| formula | Young's modulus [GPa], measured |
|---|---|
| Mg91Y5Mn4 (amorphous, melt-spun ribbon) | 30 |
| La0.9Sr0.1Ga0.8Mg0.2O3 (ceramic, oxygen-deficient (O3-delta), bulk sample) | 190 |
| SiO2 (amorphous, silica glass, fibre) | 69 |
| Cd | 48.94 |
| Zn (polycrystal, hcp) | 99.3 |
| SiC (film, approximate value, membrane material) | 450 |
| W (along [111], 298 K) | 410 |
| CrN (film, 298 K) | 305.6 |
| Tb | 56 |
| SiO2 (amorphous, fused silica, Corning 7957) | 72.4 |
| SiC (ceramic, hot-pressed, >99% SiC) | 420 |
| C (amorphous, film, cathodic arc a-C, 100 nm thick on Si, 0.2 mN load) | 280 |
| Si (Fd-3m, diamond, along [111]) | 187.7 |
| Si3N4 (amorphous, film) | 257 |
| Si (film, LPCVD polysilicon, Poisson's ratio 0.25 assumed) | 160 |
| ZrTe5 (orthorhombic, approximate value, flexural, 298 K) | 110 |
| WC (hexagonal) | 706 |
| Pt | 158.58 |
| TiB2 (ceramic, approximate, 298 K) | 530 |
| AlN (1673 K) | 276 |
| Sn (polycrystal, cast rod) | 54.33 |
| Ge (Fd-3m, diamond, along [100]) | 102 |
| Co0.4849Al0.5131 (Pm-3m, polycrystal, B2, 1303 K) | 209 |
| Zr (polycrystal, reactor grade, cold-worked and annealed) | 99.3 |
| AlN (ceramic) | 269 |
| H2O (ice, length parallel to freezing surface, perpendicular to the other in-plane specimen, in the basal plane, 247 K) | 9.27 |
| LiYF4 | 80 |
| Ni (Fm-3m, fcc, 288 K) | 205 |
| Al70.4Pd21.2Mn8.4 (quasicrystal) | 161 |
| Si (film, polysilicon, polycrystalline film, 0.45-0.9 um thick) | 168 |
| Mg (P63/mmc, hcp) | 43.092 |
| Mg | 41.6 |